Mg2SiO4 (γ-spinel, adiabatic) | measured | bulk modulus 184 GPa
SiO2 (quartz, isothermal, zero pressure) | measured | bulk modulus 37.12 GPa
CsI (from single-crystal elastic constants, 240 K) | measured | bulk modulus 12.7 GPa
LuFe2O4 (R-3m, powder, rhombohedral R-3m, B0' fixed at 4, 373 K) | measured | bulk modulus 140 GPa